Table 2. Band gap of some solids
Material	$E_g$ (eV)
Ga2Sn2S5	2.14
BaSnS2	2.4